{"formula": "Co (473 K)", "source": "experimental", "thermal conductivity [W/(m K)]": 77}
{"formula": "Rb (77 K)", "source": "experimental", "thermal conductivity [W/(m K)]": 61}